{"formula": "CdAl2S4 (I-4, defect chalcopyrite, to disordered NaCl type, on compression)", "source": "experimental", "transition pressure [GPa]": 14}
{"formula": "AgNO3 (III-IV transition, 373 K)", "source": "experimental", "transition pressure [GPa]": 3.9}
{"formula": "AgGaS2 (I-42d, chalcopyrite, to unidentified structure, 300 K)", "source": "experimental", "transition pressure [GPa]": 4.2}
{"formula": "K (Fm-3m, K-II (cF4-Cu type), to K-III, incommensurate host-guest structure; approximate)", "source": "experimental", "transition pressure [GPa]": 20}
{"formula": "Ag3Co(CN)6 (P-31m, trigonal, phase I, to monoclinic C2/m phase II)", "source": "experimental", "transition pressure [GPa]": 0.2}
{"formula": "CeO2 (Fm-3m, fluorite, to PbCl2 type)", "source": "experimental", "transition pressure [GPa]": 31}
{"formula": "InAs (Fm-3m, NaCl, from NaCl (tentative) to Cmcm (tentative), on pressure increase, 298 K)", "source": "experimental", "transition pressure [GPa]": 9}
{"formula": "Eu (mS4, to undetermined structure)", "source": "experimental", "transition pressure [GPa]": 37}
{"formula": "Mg (P63/mmc, hP2, Mg type (hcp), to cI2, W type (bcc), 298 K)", "source": "experimental", "transition pressure [GPa]": 50}
{"formula": "SiC (3C, to NaCl-type structure, approximate)", "source": "experimental", "transition pressure [GPa]": 100}
{"formula": "Pa (I4/mmm, tI2-Pa, to oC4-U type, 298 K)", "source": "experimental", "transition pressure [GPa]": 77}
{"formula": "ZnS (pressure calibration fixed point)", "source": "experimental", "transition pressure [GPa]": 16}
{"formula": "Rb (Fm-3m, fcc, to Rb III (unidentified structure), 298 K)", "source": "experimental", "transition pressure [GPa]": 13}
{"formula": "ZnS (F-43m, zincblende, to NaCl-type structure, 298 K)", "source": "experimental", "transition pressure [GPa]": 15}
{"formula": "SrO (Fm-3m, B1, to B2 structure)", "source": "experimental", "transition pressure [GPa]": 36}
{"formula": "S (S-II (bct), to S-III, onset)", "source": "experimental", "transition pressure [GPa]": 75}